Reported measurements

| formula | Néel temperature [K], measured |
|---|---|
| TlSr2Ca0.4Tb0.6Cu2O7 (Tb ordering) | 6.2 |
| Nd (c.p.h., labelled ordinary; lower of two ordering temperatures) | 8 |
| K2Mn3(VO4)2CO3 (P63/m, honeycomb substructure; triangular substructure orders at lower temperature) | 85 |
| La5Re3CoO16 (pillared perovskite, antiferromagnetic stacking of ferrimagnetic planes) | 33 |
| Mn3GaN (cubic perovskite-related) | 298 |
| FeO (wüstite, approximate, varies with nonstoichiometry) | 200 |
| CrF2 (distorted rutile) | 53 |
| CoAlRhO4 | 24 |
| Mn3Pt (atomically disordered) | 310 |
| NdNiO3 (orthorhombic perovskite, first-order, coincides with insulator-metal transition, approximate) | 200 |
| CaFe2As2 | 170 |
| NiO (NaCl type) | 525 |
| YbRh2(Si0.95Ge0.05)2 (nominal Ge content) | 0.02 |
| NpSn3 (Pm-3m, AuCu3 type) | 9 |
| CoO | 289.3 |
| PrFeO3 (Fe sublattice ordering) | 701 |
| Fe0.55Al0.45 (approximate) | 11 |
| FeO(OH) (lepidocrocite (γ)) | 70 |
| HoCu2Si2 (I4/mmm, ThCr2Si2 type) | 7 |
| CrAs (Pnma, MnP type, first-order transition, double helical order) | 250 |
| La2CuO4 | 325 |
| CoCO3 (canted antiferromagnet with weak ferromagnetism) | 17.5 |
| UPd2Al3 (approximate) | 14 |
| DyBa2Cu3O7 (polycrystal, rare-earth moment ordering, oxygen content 7-delta) | 0.9 |